Experimental results

NaZn(BH4)3 (powder, P21/c, 298 K) | experimental | unit cell a = 8.27 Å, b = 4.52 Å, c = 18.76 Å
PrSF (P4/nmm, powder, PbFCl type) | experimental | unit cell c = 6.92 Å
TbCrO3 (orthorhombic) | experimental | unit cell a = 5.29 Å
La0.9Sr0.1FeO3 (powder, orthorhombic perovskite) | experimental | unit cell a = 5.55 Å, b = 7.84 Å, c = 5.55 Å
Ca9NiCl2(PO4)6 (P63/m, H5_7 type) | experimental | unit cell a = 9.61 Å, c = 6.89 Å
NaPr9(GeO4)6O2 (P63/m, apatite, 293 K) | experimental | unit cell a = 9.8 Å, c = 7.12 Å
Ni2TiAl (Fm-3m, L2_1) | experimental | unit cell a = 5.86 Å
Cu0.749Ge0.251 (ε, hexagonal, 973 K) | experimental | unit cell a = 4.17 Å, c = 4.91 Å
NdBa2HfO5.5 (Fm-3m) | experimental | unit cell a = 8.35 Å
Fe3S4 (Fd-3m, spinel) | experimental | unit cell a = 9.88 Å
BaCeO3 (perovskite, cubic or pseudocubic perovskite cell) | experimental | unit cell a = 4.4 Å
Yb2Ni10B5 (298 K) | experimental | unit cell b = 8.92 Å